Values from experiment

| formula | unit cell, experimental |
|---|---|
| MgNiZn (Fd-3m, C15 Cu2Mg type) | a = 7.02 Å |
| HgGa2Te4 | a = 6 Å, c = 12.01 Å |
| Ni48Mn39In10Si3 (Pm-3m, polycrystal, B2, ribbon annealed at 1173 K, 298 K) | a = 2.98 Å |
| Po (Pm-3m, simple cubic, 298 K) | a = 3.35 Å |